lead(II) bromide (PbBr₂)
Forbidden gap: 4.23 eV

Pb₇S₂Br₁₀
Forbidden gap: 2.0 eV

Pb₉Sb₈S₂₁
Forbidden gap: 1.5 eV

lead selenohypodiphosphate
Forbidden gap: 1.88 eV